Experimental results

Experiments find that Nb3Ge (Pm-3n, Cr3Si type, arc-melted, Ge-deficient) has a superconducting temperature of 6.9 K.

Experiments find that Os0.1Zr0.9 (P63/mmc, A3) has a superconducting temperature of 5.2 K.

Experiments find that Y0.6Al0.4Ba2Cu3O7 has a superconducting temperature of 62 K.

Experiments find that YBa2Cu3O6.9 (ceramic, orthorhombic) has a superconducting temperature of 90 K.

Experiment gives Zn (amorphous) a superconducting temperature of 1.45 K.

Experiments find that La0.6Rh4P12 (Im-3, filled skutterudite, synthesised under high pressure) has a superconducting temperature of 17 K.

Experiment gives Tl2Ba2CuO6.044 (Tl-2201, tetragonal, sample with Tc 58 K) a superconducting temperature of 58 K.

Experiment gives Cu2Ba2Ca2Cu3O10 a superconducting temperature of 67 K.

Experiments find that Rh5P4 (orthorhombic) has a superconducting temperature of 1.22 K.

Experiments find that Hg (solid, mean atomic mass 200.7) has a superconducting temperature of 4.15 K.

Experiments find that Mo (film, ion-sputtered thin film containing noble gas, expanded lattice) has a superconducting temperature of 7.2 K.

Experiment gives Nb0.82Sn0.18 (Pm-3n, A15) a superconducting temperature of 6 K.

Experiments find that Tl2Ba2CuO6 (nominal oxygen content, optimum Tc) has a superconducting temperature of 92 K.

Experiments find that YBa2Cu3O7 (oxygen content 7-delta) has a superconducting temperature of 93 K.

Experiments find that Nb0.9Ta0.1 has a superconducting temperature of 8.15 K.

Experiments find that KHg2 has a superconducting temperature of 1.2 K.

Experiment gives Bi0.5NiSb0.5 (P63/mmc, B8_1 (NiAs type)) a superconducting temperature of 2 K.

Experiment gives YBa2Cu3O7 (film, 200 nm c-axis film on LSMO/Ni/Cu) a superconducting temperature of 90.4 K.

Experiments find that YBa2Cu2.94Zn0.06O7 (polycrystal) has a superconducting temperature of 75 K.

Experiments find that YBa2Cu3O7 (approximate; oxygen content 7-delta) has a superconducting temperature of 92 K.

Experiment gives Zn (film, 3000 A thick film) a superconducting temperature of 1.5 K.

Experiments find that La (P63/mmc, double hcp) has a superconducting temperature of 4.87 K.

Experiments find that TlSr2.5Er0.5Cu2O7 (P4/mmm, 1212, zero resistance) has a superconducting temperature of 73 K.

Experiments find that Sr4C60 (orthorhombic) has a superconducting temperature of 4.4 K.